Experimental results

As measured, KV(SO4)2 (R-3, for S-O, 143 K) is found to have a bond length of 1.455 Å.
MgAl2O4 (Fd-3m, spinel, tetrahedral site, for Mg-O, 293 K) was studied experimentally, and its bond length equals 1.9221 Å.
As measured, Al2O3 (R-3c, corundum, three shorter bonds of distorted octahedron, for Al-O) is found to have a bond length of 1.86 Å.
Pt (Fm-3m, fcc, for Pt-Pt, 298 K) was studied experimentally, and its bond length equals 2.775 Å.
CaMgSi2O6 (C2/c, diopside, average, for Ca-O) was studied experimentally, and its bond length equals 2.5 Å.
EuFeO3 (Pnma, shortest rare earth-O distance, for Eu-O) was studied experimentally, and its bond length equals 2.297 Å.
H3PO4 (P21/c, monoclinic, shortest P-O bond, to O(I), for P-O, 298 K) was studied experimentally, and its bond length equals 1.517 Å.
As measured, Ti2S (Ta2P type, shortest Ti-S distance, for Ti-S) is found to have a bond length of 2.44 Å.
As measured, CuCl2(H2O)2 (Pmna, shortest Cu-Cl, for Cu-Cl) is found to have a bond length of 2.29 Å.
As measured, SrCoO3 (Pm-3m, cubic perovskite, for Co-O) is found to have a bond length of 1.915 Å.
YScS3 (Pna21, orthorhombic, shortest of several Y-S distances, for Y-S) was studied experimentally, and its bond length equals 2.69 Å.
As measured, NbCl4 (C2/m, terminal Cl, for Nb-Cl) is found to have a bond length of 2.291 Å.